In the laboratory, NaNH4HPO4(H2O)4 shows a density of 1.6 g/cm³.
In the laboratory, MnSnTa2O8 (C2/c, wodginite, natural mineral) shows a density of 7.69 g/cm³.
According to lab measurements, BCN (powder, hexagonal, X-ray density, sample 3 of 3) has a density of 2.221 g/cm³.
According to lab measurements, H2O (R-3c, ice IV, metastable at atmospheric pressure, 110 K) has a density of 1.27 g/cm³.
According to lab measurements, SiC (ceramic, pressureless sintered, bulk density) has a density of 3.2 g/cm³.
In the laboratory, Ni2SiO4 (olivine) shows a density of 4.917 g/cm³.
In the laboratory, C (pyrolytic carbon, pyrolytic carbon, high-temperature CVD) shows a density of 2.2 g/cm³.
In the laboratory, Co2SnO4 (cubic) shows a density of 6.3 g/cm³.
According to lab measurements, NaCN (Fm-3m, cubic, NaCl type (NaCN I), 473 K) has a density of 1.546 g/cm³.
According to lab measurements, FeSi2 (tetragonal) has a density of 4.79 g/cm³.
In the laboratory, MgSO3(H2O)3 (orthorhombic, 298 K) shows a density of 2.12 g/cm³.
According to lab measurements, Al23O27N5 (ceramic, γ-AlON) has a density of 3.671 g/cm³.
According to lab measurements, Ca2Fe5Si8O22(OH)2 (actinolite) has a density of 3.4 g/cm³.
According to lab measurements, Hg3OTe2 (powder) has a density of 8.7 g/cm³.
In the laboratory, Hf (hex) shows a density of 13.1 g/cm³.
According to lab measurements, Tl3AsSe3 has a density of 7.83 g/cm³.
According to lab measurements, MgAl2O4 (Fd-3m, spinel, natural gem, 298 K) has a density of 3.6 g/cm³.
In the laboratory, CoCl2 (298 K) shows a density of 3.367 g/cm³.
In the laboratory, LaMg0.5Ru0.5O3 (perovskite, X-ray density) shows a density of 6.697 g/cm³.
In the laboratory, Mg2SiO4 (Fd-3m, spinel, from X-ray cell) shows a density of 3.563 g/cm³.
According to lab measurements, MgAl2O4 (Fd-3m, spinel) has a density of 3.65 g/cm³.
In the laboratory, CrB (orthorhombic) shows a density of 6.2 g/cm³.
In the laboratory, Cu6Hg0.973SiS5.973 (cubic) shows a density of 5.416 g/cm³.
According to lab measurements, ThBC (P4122, from unit cell) has a density of 9.47 g/cm³.
According to lab measurements, Ta (film, 9.8 nm layer in multilayer) has a density of 16.3 g/cm³.
According to lab measurements, ZrO2 (cubic, synthetic gem cubic zirconia) has a density of 5.89 g/cm³.
According to lab measurements, CaTiO3 (perovskite, approximate) has a density of 4 g/cm³.
In the laboratory, Li2TiO3 shows a density of 3.42 g/cm³.
In the laboratory, AlH3 (α) shows a density of 1.477 g/cm³.
According to lab measurements, Cs (5 K) has a density of 1.997 g/cm³.
According to lab measurements, Sb (trigonal, 298 K) has a density of 6.691 g/cm³.
In the laboratory, Ca3Cr2Si3O12 (Ia-3d, garnet) shows a density of 3.859 g/cm³.